{"formula": "MgSO4(H2O) (kieserite, natural mineral)", "source": "lab-measured", "static permittivity": 8.2}
{"formula": "ZnO (clamped (constant strain), along c)", "source": "lab-measured", "static permittivity": 8.84}
{"formula": "TeO2 (P41212, paratellurite, unclamped, along c)", "source": "lab-measured", "static permittivity": 24.7}
{"formula": "Ba5Nb2Ta2O15 (ceramic, at microwave frequency)", "source": "lab-measured", "static permittivity": 34.2}
{"formula": "RbMnF3 (approximate, 100 Hz to 10 MHz, 473 K)", "source": "lab-measured", "static permittivity": 8}
{"formula": "TiO2 (ceramic, rutile, microwave frequency, conventionally sintered at 1300 C)", "source": "lab-measured", "static permittivity": 101.3}
{"formula": "SmGdO3 (C2/m, ceramic, B-type monoclinic, approximate, 100 Hz to 1 MHz, 298 K)", "source": "lab-measured", "static permittivity": 19}
{"formula": "BeO (ceramic, at 48-62 Hz, dense technical ceramic, grade C 810)", "source": "lab-measured", "static permittivity": 7}
{"formula": "Ba3MgTa2O9 (ceramic, at 10 GHz)", "source": "lab-measured", "static permittivity": 25}
{"formula": "Na0.5Bi4.5Ti4O15 (ceramic, 0.1 Mn-doped, ordinarily fired, poled, eps33 at constant stress)", "source": "lab-measured", "static permittivity": 140}
{"formula": "NiNb2O6 (5-500 kHz, along a, 298 K)", "source": "lab-measured", "static permittivity": 16}
{"formula": "Sr0.61Ba0.39Nb2O6 (along [100])", "source": "lab-measured", "static permittivity": 450}
{"formula": "KI (cubic, at 2 MHz)", "source": "lab-measured", "static permittivity": 4.94}
{"formula": "Pb(Mg0.2367Nb0.4733Ti0.29)O3 (free (constant stress), along poling direction)", "source": "lab-measured", "static permittivity": 5500}
{"formula": "Yb2O3 (gate dielectric)", "source": "lab-measured", "static permittivity": 13}
{"formula": "Sm2BaCu0.99Co0.01O5 (ceramic, microwave frequency)", "source": "lab-measured", "static permittivity": 16.8}
{"formula": "(Pb0.94Sr0.06)(Ti0.47Zr0.53)O3 (ceramic, perovskite, poled, constant stress, along poling axis, 298 K)", "source": "lab-measured", "static permittivity": 1300}
{"formula": "PbS (low frequency, 300 K)", "source": "lab-measured", "static permittivity": 172}
{"formula": "CoTa2O6 (ceramic, at microwave frequency)", "source": "lab-measured", "static permittivity": 29}
{"formula": "C (Fd-3m, film, diamond, CVD polycrystalline, at 1 MHz)", "source": "lab-measured", "static permittivity": 5.6}
{"formula": "Bi2La2Ti3O12 (ceramic, at 100 kHz)", "source": "lab-measured", "static permittivity": 101}
{"formula": "LiIO3 (along c)", "source": "lab-measured", "static permittivity": 6.53}
{"formula": "K2SeO4 (at 1 kHz, along b, 298 K)", "source": "lab-measured", "static permittivity": 7.7}
{"formula": "Si (low-frequency)", "source": "lab-measured", "static permittivity": 11.8}